Experimental results

CrTe (P63/mmc, NiAs type, for Cr-Cr) | experimental | bond length 3.1 Å
PuNi4 (C2/m, PuNi4 type, mC30, shortest Ni-Ni distance, for Ni-Ni) | experimental | bond length 2.43 Å
B13C2 (between icosahedra, for B-B) | experimental | bond length 1.73 Å
PdCl2(SCl2)2 (P-1, for S-Cl) | experimental | bond length 2.01 Å
W (Im-3m, bcc, for W-W, 298 K) | experimental | bond length 2.73 Å
K3Cr(CN)3(O2)2 (P2/c, monoclinic, longer of two Cr-O distances, for Cr-O) | experimental | bond length 1.9 Å
LiReO4(H2O) (for Re-O) | experimental | bond length 1.72 Å
Zn5(OH)8(NO3)2(H2O)2 (C2/m, tetrahedral Zn(3)-OH2, for Zn-O) | experimental | bond length 1.953 Å
CaCO3 (R-3c, calcite, for C-O, 298 K) | experimental | bond length 1.288 Å
V7S8 (P3221, eliopoulosite, mean for V5 site, natural sample with minor Ni, Fe, for V-S) | experimental | bond length 2.417 Å
CePt4Ge12 (filled skutterudite, for Ce-Ge) | experimental | bond length 3.32 Å
TiOF2 (powder, O and F disordered on same site, Ti-(F,O) distance, for Ti-F) | experimental | bond length 1.9 Å
CaC2 (for C-C) | experimental | bond length 1.19 Å
AgI (for Ag-I) | experimental | bond length 2.8 Å
Li3Bi (cubic, for Li-Li) | experimental | bond length 2.91 Å
Zn4Se(BO2)6 (powder, boralite (sodalite type), for Zn-Se) | experimental | bond length 2.3699 Å
Ru (to 6 neighbours in same close-packed layer, for Ru-Ru, 298 K) | experimental | bond length 2.706 Å
GaN (P63mc, wurtzite, for Ga-N) | experimental | bond length 1.957 Å
FeF2 (mean octahedral M-X distance, for Fe-F) | experimental | bond length 2.08 Å
CsCoCl3(H2O)2 (Pcca, orthorhombic, for Co-Cl) | experimental | bond length 2.494 Å
TiO2 (I41/amd, anatase, for Ti-O) | experimental | bond length 1.946 Å
LaCrO3 (perovskite, for Cr-O) | experimental | bond length 1.95 Å
Ca1.54Mn1.46Fe(PO4)3 (mean of P2 tetrahedron, for P-O) | experimental | bond length 1.538 Å
Mg2Al4Si5O18 (Cccm, cordierite, mean over T2-1 tetrahedral site, for Si-O) | experimental | bond length 1.614 Å